TbTiO3 (powder, non-colinear, R moments in ab plane) by measurement -> magnetic order ferrimagnetic
DyH2 (β, CaF2 type) by measurement -> magnetic order antiferromagnetic
EuNbO3 (Pm-3m, cubic perovskite) by measurement -> magnetic order ferromagnetic
Fe2N (ζ) by measurement -> magnetic order antiferromagnetic